Values from experiment

composition	unit cell (experimental)
GdCo3.25Al1.75	a = 5.05 Å, c = 4.07 Å
HoVB4 (YCrB4 type, 298 K)	b = 11.56 Å
CrP (MnP type)	a = 6.018 Å, b = 5.362 Å, c = 3.113 Å
Se (hexagonal)	a = 4.34 Å
Y1.2Lu0.5Sm0.4Ca0.9Ge0.9Fe4.1O12 (Ia-3d, film, garnet)	a = 12.383 Å
Ho2Pb(SiS4)2 (powder)	a = 8.843 Å, c = 25.963 Å
Co (β, fcc, 298 K)	a = 3.544 Å
Zn3In2S6 (hexagonal)	c = 18.9 Å
Tl0.5Bi0.5Sr2CuO5	a = 3.753 Å, c = 9.028 Å
(NH4)2SO4 (mascagnite)	a = 5.99 Å, b = 10.64 Å, c = 7.8 Å
Cu(UO2)2(AsO4)2(H2O)8 (P42/nmc, metazeunerite)	a = 7.105 Å, c = 17.704 Å
Nd (α, La type, 298 K)	a = 3.658 Å, c = 11.8 Å
CaSnO3 (orthorhombic perovskite type)	a = 5.518 Å, b = 7.884 Å, c = 5.664 Å
Ca0.2Fe2.8O4 (Fd-3m, ceramic, spinel, nominal composition, at the Ca solubility limit, quenched from 1320 C in CO2)	a = 8.47 Å
GaSe (β, hexagonal)	a = 3.742 Å, c = 15.919 Å
PbCuAl2(SO4)2(OH)6 (R-3m, osarizawaite)	a = 7.075 Å, c = 17.248 Å
W (α, bcc)	a = 3.16 Å
NaTi2(PO4)3	a = 8.5 Å, c = 21.78 Å
YB4 (tetragonal)	a = 7.086 Å, c = 4.012 Å
CePt3Si (P4mm, tetragonal)	a = 4.072 Å, c = 5.442 Å
B6.5C (R-3m, B4C type)	a = 5.63 Å, c = 12.19 Å
EuS2	a = 7.86 Å, c = 8.03 Å
RhAs3 (skutterudite, 298 K)	a = 8.443 Å
Na0.5Ca0.5Al0.5Mg0.5Si2O6 (omphacite)	a = 9.55 Å, b = 8.75 Å, c = 5.25 Å